Values from experiment

formula	density (measured) [g/cm³]
Y (hexagonal)	4.4689
Bi2Se3 (R-3m, paraguanajuatite, X-ray density from synthetic cell)	7.704
TlGaSe2 (I4/mcm, TlSe type, high-pressure form II, directly measured density)	6.72
SrZr0.955Ti0.045O3 (theoretical density from XRD)	5.45
CuS (P63/mmc, covellite, specific gravity)	4.7
ZnAl2O4 (Fd-3m, spinel, calculated from cell)	4.607
Cu0.53Ni0.47 (wrought)	8.9
BaMg(CO3)2 (R32, norsethite, calculated from lattice constants)	3.84
Al2O3 (R-3c, corundum, natural ruby, Burma)	3.996
Co3O4 (specific gravity)	6.07
CuFeS1.8 (powder, γ-chalcopyrite, tetragonal, X-ray density from cell, metal-excess model)	4.32
Al2O3 (particulate, typical value)	3.97
K3UO2F5 (tetragonal, given as specific gravity)	4.263
Sb2Te3 (R-3m, tellurantimony, calculated from cell)	6.511
Hg(ReO4)2	6.95
NiAs (P63/mmc, niccolite, specific gravity of mineral)	7.78
In (distorted cubic close-packed, 298 K)	7.29
(NH4)2Mg(SO4)2(H2O)6 (P21/c, boussingaultite)	1.717
TiAl (γ, ordered tetragonal)	3.91
LiCN (orthorhombic)	1.025
MgSO3(H2O)3	2.12
Cu5Si (γ, β-Mn type)	7.9
Mn9As3O11(OH)9(H2O)2 (synadelphite)	3.57
CaAl2Si4O12(H2O)4 (laumontite, approximate)	2.3